La0.625Ca0.375MnO3 (approximate) by measurement -> Curie temperature 270 K
Nd0.62Pb0.38MnO3 by measurement -> Curie temperature 175 K
Co2MnAl by measurement -> Curie temperature 697 K
FePt (P4/mmm, L1_0 (CuAu I type), ordered, approximate) by measurement -> Curie temperature 750 K
BiMnO3 (perovskite) by measurement -> Curie temperature 110 K
Tb0.4Y0.6Fe2 by measurement -> Curie temperature 620 K
Ni49Fe18Ga27Co6 by measurement -> Curie temperature 405 K
Y6Fe23 (crystalline compound) by measurement -> Curie temperature 484 K
Co1.4Mn0.6P (approximate) by measurement -> Curie temperature 386 K
MnBi by measurement -> Curie temperature 630 K
EuS (Fm-3m, NaCl type, approximate) by measurement -> Curie temperature 17 K
La0.825Sr0.175MnO3 by measurement -> Curie temperature 285 K
GdNi5 by measurement -> Curie temperature 28 K
Ho by measurement -> Curie temperature 23 K
NpFe2 (Fd-3m, cubic Laves phase (MgCu2 type)) by measurement -> Curie temperature 492 K
Pr0.8Na0.2MnO3 by measurement -> Curie temperature 115 K
GdCl3 (LaCl3 type) by measurement -> Curie temperature 2.2 K
ScFe2 (P63/mmc, polycrystal, C14 MgZn2 type) by measurement -> Curie temperature 545 K
Pr0.5Sr0.45K0.05MnO3 by measurement -> Curie temperature 313.9 K
Na5Cr3F14 (chiolite type) by measurement -> Curie temperature 18 K
Ba3Co2Fe24O41 (Z-type) by measurement -> Curie temperature 683 K
Pr0.63Pb0.37MnO3 by measurement -> Curie temperature 215 K
La0.65Ca0.3Na0.05MnO3 (Pnma, powder, orthorhombic perovskite, in 50 mT field) by measurement -> Curie temperature 295 K
SmOs4Sb12 (Im-3, filled skutterudite, approximate, weak ferromagnetism) by measurement -> Curie temperature 3 K
Cd0.5Fe1.5SnS4 by measurement -> Curie temperature 153 K
Y2Fe17N3 by measurement -> Curie temperature 694 K
La0.7Sr0.3MnO3 by measurement -> Curie temperature 353 K
Pr0.15La0.35Ca0.16Sr0.34CoO3 (rhombohedral perovskite) by measurement -> Curie temperature 236 K
Ni2Mn1.4In0.4Si0.2 (polycrystal, austenite, austenite phase, transforms to martensite on cooling) by measurement -> Curie temperature 272 K
La0.4Eu0.3Sr0.3MnO3 (polycrystal, orthorhombic) by measurement -> Curie temperature 272 K
GdAl2 (approximate) by measurement -> Curie temperature 168 K
Cd0.5Ni0.5Fe2O4 (Fd-3m, ceramic, spinel) by measurement -> Curie temperature 553 K